- Ba(La0.89Al0.11)4Ti4O15 (at microwave frequency): static permittivity (experimental) 44
- NaNO2 (along b, 298 K): static permittivity (experimental) 8
- GaAs (F-43m, zincblende): static permittivity (experimental) 12.91
- BeO (ceramic, density 2.85 g/cm3): static permittivity (experimental) 6.67
- CaMg(CO3)2 (R-3, dolomite, along c, 298 K): static permittivity (experimental) 6.8
- CuCl (F-43m, zincblende, clamped): static permittivity (experimental) 7.7
- Al2O3 (ceramic, nominal 99.9% Al2O3, at 1 MHz, 298 K): static permittivity (experimental) 9.8
- H2O (ice I, 249.75 K): static permittivity (experimental) 97.5
- SiO2 (α-quartz, constant strain (clamped), in the basal plane, 293 K): static permittivity (experimental) 4.428
- Bi0.5Na0.5TiO3 (film, perovskite, rhombohedral, at 100 kHz, sol-gel film, 298 K): static permittivity (experimental) 411
- CdTe (298 K): static permittivity (experimental) 10.9
- ZnO (P63mc, wurtzite, constant stress (unclamped), along c): static permittivity (experimental) 11
- BaHf0.5Ti0.5O3 (film, cubic): static permittivity (experimental) 90
- BaTiO3 (free (constant stress), along a, 298 K): static permittivity (experimental) 2920
- Al2O3 (α, at 1 MHz): static permittivity (experimental) 9.6
- KH2PO4 (clamped (constant strain), along c): static permittivity (experimental) 21.8